Measured properties

Researchers measured Zn0.99Ni0.01O (powder, calcined at 1100 C, UV absorption) and found that its optical gap is 2.85 eV.